[lab-measured] Ag ((100) face): work function = 4.18 eV